Laboratory data

composition & method & resistivity [μΩ cm] \\
\hline
Tc (373 K) & experiment & 22.6 \\
Pu (P21/m, α, 380 K) & experiment & 141.4 \\
MoSi2 (heating-element material, 293 K) & experiment & 40 \\
Y (P63/mmc, hcp, 298 K) & experiment & 65 \\
ZrC (Fm-3m, NaCl type) & experiment & 63.4 \\
In (body-centred tetragonal, in the basal plane, 273 K) & experiment & 8.3 \\
Fe0.9905Ni0.0095 (293 K) & experiment & 12 \\
Ca (298 K) & experiment & 4 \\
UN0.82C0.18 (298 K) & experiment & 132 \\
TiC (ceramic, sintered body, 293 K) & experiment & 100 \\
NbN0.80 (298 K) & experiment & 48.15 \\
Y (hexagonal, 298 K) & experiment & 53 \\